Laboratory data

- Fe (bcc, for N): diffusion prefactor D0 (measured) 0.007 cm²/s
- Si (self-diffusion, total of interstitial and vacancy contributions, for Si): diffusion prefactor D0 (measured) 560 cm²/s
- Nb0.5Ti0.5C (equimolar NbC-TiC solid solution, for Nb): diffusion prefactor D0 (measured) 470 cm²/s
- Pb (polycrystal, for Co, 383 to 573 K): diffusion prefactor D0 (measured) 0.009 cm²/s
- Si (for Si): diffusion prefactor D0 (measured) 20 cm²/s
- CdO (absolute value uncertain, diffusion cross-section not well determined, for O, 903 to 1128 K): diffusion prefactor D0 (measured) 3800000 cm²/s
- W (Im-3m, bcc, second term of two-exponential fit, for W, 1700 to 3400 K): diffusion prefactor D0 (measured) 46 cm²/s
- Au (for Pt, 1173 to 1329 K): diffusion prefactor D0 (measured) 7.6 cm²/s
- V (Im-3m, bcc, dilute limit, for D): diffusion prefactor D0 (measured) 0.00038 cm²/s
- Co0.7Ni0.3 (polycrystal, ferromagnetic region, for Ni, 1045 to 1172 K): diffusion prefactor D0 (measured) 2.01 cm²/s
- Ni (Fm-3m, fcc, for H): diffusion prefactor D0 (measured) 0.0052 cm²/s
- AuCd (Pm-3m, B2, for Au, 573 to 863 K): diffusion prefactor D0 (measured) 0.17 cm²/s
- Si (interstitial diffusion, for H): diffusion prefactor D0 (measured) 0.0094 cm²/s
- Be (for H): diffusion prefactor D0 (measured) 6.7e-05 cm²/s
- Zn (for Ga, along c, 513 to 676 K): diffusion prefactor D0 (measured) 0.014 cm²/s
- AgI (powder, γ, pressed powder, for Ag, 293 to 420 K): diffusion prefactor D0 (measured) 0.0005 cm²/s
- AgCl (for Cd, 623 to 673 K): diffusion prefactor D0 (measured) 32.8 cm²/s
- AgCl (for Zn, 482 to 623 K): diffusion prefactor D0 (measured) 0.053 cm²/s
- Ta (Im-3m, bcc, for N): diffusion prefactor D0 (measured) 0.0052 cm²/s
- Si (interstitial mechanism, for K): diffusion prefactor D0 (measured) 0.001 cm²/s
- SiO2 (quartz, for O): diffusion prefactor D0 (measured) 190 cm²/s
- Al (chemical diffusion, 0-2 at.% Cu, for Cu, 775 to 811 K): diffusion prefactor D0 (measured) 0.18 cm²/s
- Fe (α, dilute solution, for C): diffusion prefactor D0 (measured) 0.02 cm²/s
- Ta (for N, 373 to 1673 K): diffusion prefactor D0 (measured) 0.0123 cm²/s